Measured properties

composition	unit cell (lab-measured)
Lu2SiO5 (B2/b setting, unique axis c, gamma 122.20 deg)	a = 14.254 Å, b = 10.241 Å, c = 6.641 Å
Cu2O	a = 4.27 Å
U (β, phase stable 668-776 C)	a = 10.759 Å, c = 5.653 Å
Tl2SiS3 (triclinic)	c = 8.367 Å
W2Ni (γ, body-centered tetragonal)	a = 10.4 Å, c = 10.9 Å
Al (calibration standard value)	a = 4.049 Å
Li2HfO3	a = 5.42 Å, b = 8.98 Å, c = 5.39 Å
Li0.5Mn2.5O4 (tetragonally distorted spinel)	a = 8.132 Å, c = 9.34 Å
LiP (LiAs type)	a = 5.582 Å, b = 4.94 Å, c = 10.255 Å
DyBa2Cu3O6.28 (tetragonal)	a = 3.866 Å, c = 11.783 Å
SmRu4P12 (Im-3, filled skutterudite)	a = 8.04 Å
Au0.47Mn0.53 (tetragonal, 47 at.% Au, 425 K)	c = 3.166 Å
Na2MgScF7 (orthorhombic weberite)	a = 7.34 Å, b = 10.43 Å, c = 7.55 Å
MnO2 (ramsdellite)	c = 2.866 Å
CsCuCrF6 (powder, cubic)	a = 10.32 Å
YFeO3 (orthorhombic)	a = 5.283 Å, b = 5.592 Å, c = 7.603 Å
V48Fe12Ti25Cr15 (Im-3m, bcc, nominal composition, 1.7 wt% Laves phase present)	a = 3.019 Å
FeWO4 (ferberite)	a = 4.7 Å, b = 5.69 Å, c = 4.93 Å
Ca2SiO4 (belite α'H)	a = 6.767 Å, b = 5.519 Å, c = 9.303 Å
Y0.8Pr0.15Ca0.05Ba2Cu3O6.79 (ceramic, orthorhombic)	a = 3.825 Å, b = 3.888 Å, c = 11.662 Å
Cu(NH3)4(CuBr2)2 (I4/mmm)	a = 10.37 Å, c = 5.713 Å
Zr(SO4)2(H2O) (α)	a = 7.32 Å, b = 8.54 Å, c = 11.82 Å
MgB2 (polycrystal, sintered 1100 C 1 h, 298 K)	a = 3.086 Å, c = 3.521 Å
Mg2Al2SiO5(OH)4 (amesite, triclinic, triclinic cell, alpha 102.11 deg)	a = 5.31 Å, b = 9.21 Å, c = 14.4 Å